| compound | magnetic anisotropy constant [MJ/m³], lab-measured |
|---|---|
| Fe0.10Co0.30Ni0.60 (Fm-3m, fcc, K1; alloy percentages not stated as at.% or wt.%, 670 K) | -0.00117 |
| Mn1.95Cr0.05Sb (tetragonal, K1, 298 K) | 0.076 |
| Zn0.48Fe2.52O4 (90 K) | -0.0153 |
| Ni0.75Fe2.25O4 (88 K) | -0.005 |